K0.44Na0.52Li0.04Nb0.84Ta0.10Sb0.06O3 (film) by measurement -> piezoelectric coefficient d33 53 pC/N
Bi2.8Gd0.2TiNbO9 (ceramic, Aurivillius, with 0.2 wt% Cr2O3 added, incompletely poled) by measurement -> piezoelectric coefficient d33 18 pC/N
ZnO (P63mc, film, wurtzite, effective d33,f of substrate-clamped film) by measurement -> piezoelectric coefficient d33 5.9 pC/N
SbSI (peak value, close to Curie temperature) by measurement -> piezoelectric coefficient d33 2000 pC/N
K0.5Na0.5NbO3 (flux grown) by measurement -> piezoelectric coefficient d33 160 pC/N
Ba0.85Ca0.15Ti0.9Zr0.1O3 (rhombohedral-tetragonal coexistence, with 0.8 wt% Ba(Cu0.5W0.5)O3 added) by measurement -> piezoelectric coefficient d33 541 pC/N
Ba0.94Ca0.06Ti0.9Sn0.1O3 (ceramic, R-O-T phase boundary, 298 K) by measurement -> piezoelectric coefficient d33 600 pC/N
LiTaO3 by measurement -> piezoelectric coefficient d33 8.9 pC/N
PbTiO3 (longitudinal, force normal to electrodes) by measurement -> piezoelectric coefficient d33 51 pC/N
Ba0.91Ca0.09Sn0.084Ti0.916O3 (ceramic, perovskite, at R-(O)-T phase boundary, 298 K) by measurement -> piezoelectric coefficient d33 530 pC/N
PbZr0.52Ti0.48O3 (film, composition only near morphotropic boundary, solution deposited, 7.1 um thick, dc bias, film on substrate) by measurement -> piezoelectric coefficient d33 140 pC/N
Bi0.5Na0.35K0.15TiO3 (ceramic, tetragonal perovskite, poled, small La2O3 addition) by measurement -> piezoelectric coefficient d33 155 pC/N